compound, source, unit cell
"Ca3Cr2Si3O12 (Ia-3d, garnet, 299 K)", lab-measured, a = 11.999 Å